Reported measurements

formula	work function (experimental) [eV]
Fe (β)	4.72
Fe ((001) face, approximate value)	4.4
Cs (photoelectric, photocathode table)	1.9
MnO2 (β, pyrolytic, high vacuum after heat treatment)	5.38
Sn	4.35
ZrO2 (effective work function at T, 2000 K)	4.2
ZrO2	4.2
Y	3.3
Si ((111) face, (7x7) reconstructed surface, nearly independent of doping)	4.6
Rb (polycrystal, flagged as not well substantiated)	2.16
Pd (polycrystal)	5.55
Ni (approximate)	5.1
Ni (film, polycrystalline film deposited at 273 K)	5
TiO2 (effective work function at T, 2000 K)	4.7
Sm (polycrystal, preferred literature value)	2.95
Rh (Richardson constant also fitted)	4.8